Values from experiment

composition, source, volume thermal expansion coefficient [10⁻⁶/K]
KF (298 K), experimental, 100
NaI, experimental, 138
"HfW2O8 (cubic, from lattice parameter, 396 K)", experimental, -25.49
"CoSb2 (monoclinic, 500 K)", experimental, 42
"CsAl(SO4)2(H2O)12 (cubic, 298 K)", experimental, 84
KCl (300 K), experimental, 110
"KCl (Fm-3m, B1, 195 to 298 K)", experimental, 101
"AgGaS2 (I-42d, powder, chalcopyrite, 301 K)", experimental, 10
In (solid at the melting point), experimental, 125
"Fe2SiO4 (fayalite, 298 to 1123 K)", experimental, 26.1
"MnCO3 (rhodochrosite, 297 to 773 K)", experimental, 22.8
Al2O3 (1300 K), experimental, 29.6
As, experimental, 16
KI (150 K), experimental, 109
"MgF2 (mean over range, 293 to 423 K)", experimental, 32
KCl (195 to 298 K), experimental, 101